{"formula": "Gd2SiO5 (Ce-doped)", "source": "measured", "refractive index": 1.91}
{"formula": "Pb (at 579 nm, 298 K)", "source": "measured", "refractive index": 2.6}